{"formula": "MgO (Fm-3m, rock salt, isothermal, from single-crystal elastic constants, 298 K)", "source": "measured", "pressure derivative of the bulk modulus": 4.18}
{"formula": "YBa2Cu4O8 (powder, Birch equation fit with B0=112 GPa)", "source": "measured", "pressure derivative of the bulk modulus": 8}
{"formula": "MgO (isothermal)", "source": "measured", "pressure derivative of the bulk modulus": 4.5}
{"formula": "RbBr (180 K)", "source": "measured", "pressure derivative of the bulk modulus": 4.965}
{"formula": "MgSiO3 (perovskite)", "source": "measured", "pressure derivative of the bulk modulus": 3.7}
{"formula": "CaF2 (Fm-3m, fluorite, isothermal, 298 K)", "source": "measured", "pressure derivative of the bulk modulus": 4.93}
{"formula": "Mg0.8Fe0.2SiO3 (majorite, 298 K)", "source": "measured", "pressure derivative of the bulk modulus": 4.4}
{"formula": "CsBr (powder, isothermal)", "source": "measured", "pressure derivative of the bulk modulus": 5}
{"formula": "Np (Pnma, α, 298 K)", "source": "measured", "pressure derivative of the bulk modulus": 6.6}
{"formula": "Cu (adiabatic modulus, isothermal pressure derivative, 298 K)", "source": "measured", "pressure derivative of the bulk modulus": 5.8}
{"formula": "LiI (NaCl structure, from pressure derivatives of single-crystal elastic constants)", "source": "measured", "pressure derivative of the bulk modulus": 5.787}
{"formula": "NiO (isothermal, 298 K)", "source": "measured", "pressure derivative of the bulk modulus": 4.1}
{"formula": "Pu (alpha)", "source": "measured", "pressure derivative of the bulk modulus": 16}
{"formula": "NaF (Fm-3m, rock salt, isothermal modulus, 300 K)", "source": "measured", "pressure derivative of the bulk modulus": 5.21}
{"formula": "Mg2Si2O6 (Pbca, orthoenstatite, fit to data above 4 GPa)", "source": "measured", "pressure derivative of the bulk modulus": 5.6}
{"formula": "Si (4-coordinated)", "source": "measured", "pressure derivative of the bulk modulus": 4.2}
{"formula": "Au (Vinet fit, 300 K)", "source": "measured", "pressure derivative of the bulk modulus": 5.94}
{"formula": "KI (adiabatic modulus, isothermal pressure derivative, 298 K)", "source": "measured", "pressure derivative of the bulk modulus": 6.28}
{"formula": "LiF (Fm-3m, rock salt, isothermal, from single-crystal constants, 298 K)", "source": "measured", "pressure derivative of the bulk modulus": 4.52}
{"formula": "K", "source": "measured", "pressure derivative of the bulk modulus": 4.15}
{"formula": "Mg1.8Fe0.2SiO4 (Fd-3m, ringwoodite, adiabatic, hydrous with about 1 wt% H2O, fit up to 10 GPa, 298 K)", "source": "measured", "pressure derivative of the bulk modulus": 5.3}
{"formula": "LiF", "source": "measured", "pressure derivative of the bulk modulus": 3.5}
{"formula": "Li2S", "source": "measured", "pressure derivative of the bulk modulus": 2.1}
{"formula": "Ir (Fm-3m, fcc, helium pressure medium, to 140 GPa, 300 K)", "source": "measured", "pressure derivative of the bulk modulus": 5.3}